Measured properties

compound & method & linear thermal expansion coefficient [10⁻⁶/K] \\
\hline
MgO (polycrystal, 298 to 1273 K) & experiment & 13.6 \\